## BeO (P63mc, ceramic, wurtzite, density 2.7-2.8 g/cm3, not fully dense, 298 K)
Measured results
Young's modulus: 267.72 GPa

## Al2O3 (polycrystal, FP alumina fiber)
Measured results
Young's modulus: 379 GPa

## Y2O3 (cubic, 293 K)
Measured results
Young's modulus: 159 GPa

## MgAl2O4 (Fd-3m, spinel, 293 K)
Measured results
Young's modulus: 272 GPa

## HfN (Fm-3m, rock salt, orientation average from single-crystal elastic constants)
Measured results
Young's modulus: 498 GPa

## Ag (fcc, maximum over crystal directions)
Measured results
Young's modulus: 115.1 GPa

## Si (film, LPCVD polysilicon, deposited at 580 °C, annealed at 1050 °C)
Measured results
Young's modulus: 162 GPa

## Be (grade O-30, 298 K)
Measured results
Young's modulus: 303 GPa